{"formula": "(ZrO2)0.8212(Y2O3)0.1788 (cubic, 673 K)", "source": "lab-measured", "elastic constant C44 [GPa]": 63.3}
{"formula": "BaSO4 (barite, 298 K)", "source": "lab-measured", "elastic constant C44 [GPa]": 11.7}
{"formula": "SrO (Fm-3m, rocksalt)", "source": "lab-measured", "elastic constant C44 [GPa]": 55.6}
{"formula": "Pb (Fm-3m, fcc, adiabatic, 296 K)", "source": "lab-measured", "elastic constant C44 [GPa]": 14.98}
{"formula": "Al (913 K)", "source": "lab-measured", "elastic constant C44 [GPa]": 17.8}
{"formula": "CdTe (F-43m, zincblende, 77 K)", "source": "lab-measured", "elastic constant C44 [GPa]": 19.6}
{"formula": "Cu (cubic, 298 K)", "source": "lab-measured", "elastic constant C44 [GPa]": 75.4}
{"formula": "GaAs (cubic)", "source": "lab-measured", "elastic constant C44 [GPa]": 59.2}